formula & method & Schottky barrier for electrons [eV] \\
\hline
Si (as deposited, 20 C, with Rh) & experiment & 0.78 \\
ZnSe (n-type, highest reported value, with Pt, 300 K) & experiment & 1.4 \\
GaN ((0001) face, n-type, not corrected for image-force lowering, with Ni) & experiment & 0.97 \\
Ga2O3 (film, with Au) & experiment & 1.4 \\
GaAs (1e+16 carriers per cm³, n-type, electrodeposited contact on anodically etched surface, with Ni) & experiment & 0.8 \\
Si (amorphous, film, hydrogenated a-Si:H, undoped, thermionic emission analysis, with Pd) & experiment & 0.9 \\
SiC (P63mc, (0001) face, 4H, n-type, contact annealed at 500 C, with Ti) & experiment & 1.3 \\
GaAs (n-type, highest reported value, with Sb, 300 K) & experiment & 0.86 \\